Values from experiment

CuInTe2 | measured | melting point 778 °C
InI3 | measured | melting point 207 °C
Na2V12O30 | measured | melting point 658 °C
Cu2GeTe3 (tetragonal) | measured | melting point 492 °C